Laboratory data

Si3N4 (amorphous, at 413.3 nm, noncrystalline) by measurement -> reflectance 12 %